When Li3Rb(BeF4)2 (congruent) is measured, the melting point is 500 °C.

When GaP (under dissociation pressure, 15-35 atm) is measured, the melting point is 1470 °C.

Researchers measured LiAlSi2O6 (β-spodumene) and found that its melting point is 1423 °C.

Researchers measured WC (δ-WC, hexagonal) and found that its melting point is 2870 °C.

Researchers measured Pd3B2 (incongruent, approximate) and found that its melting point is 1020 °C.

Researchers measured Li (bcc) and found that its melting point is 180.54 °C.

When CaSiO3 (after conversion to pseudowollastonite at 1125 C) is measured, the melting point is 1540 °C.

Researchers measured Pb (commercial sheet and pipe) and found that its melting point is 325 °C.

When Co3Si (incongruent) is measured, the melting point is 1214 °C.

When TaB2 is measured, the melting point is 3040 °C.

When KBr0.64Cl0.36 (solid solution at melting minimum) is measured, the melting point is 717 °C.

When RbSnPS4 is measured, the melting point is 560 °C.